Measured properties

When KNa2C60 (simple cubic, diamagnetic onset) is measured, the superconducting temperature is 2.5 K.
Researchers measured SnTaV2 (Pm-3n, A15) and found that its superconducting temperature is 2.8 K.
When InLa3 (Pm-3m, L1_2) is measured, the superconducting temperature is 9.8 K.
Researchers measured NbO (Pm-3m, NbO type) and found that its superconducting temperature is 1.2 K.
Researchers measured SrTiO3 (1.4e+20 carriers per cm³, doped, low carrier density) and found that its superconducting temperature is 0.4 K.
Researchers measured YBa2Cu3O7 (oxygen-deficient O7-x) and found that its superconducting temperature is 95 K.
When HoMo6S8 (re-entrant, normal again below magnetic ordering) is measured, the superconducting temperature is 2 K.
Researchers measured (V0.961W0.039)3Ga (Pm-3n, Cr3Si type) and found that its superconducting temperature is 12 K.
When LaRhSi3 is measured, the superconducting temperature is 2.3 K.
When Tl is measured, the superconducting temperature is 2.4 K.
Researchers measured Zr2Rh (CuAl2 type) and found that its superconducting temperature is 11 K.
When FeB4 is measured, the superconducting temperature is 2.9 K.